Reported measurements

As measured, GdBa2Cu3O7 (oxygen content 6+delta) is found to have a Curie-Weiss temperature of -5 K. As measured, (NH4)2MnF5 is found to have a Curie-Weiss temperature of -153 K.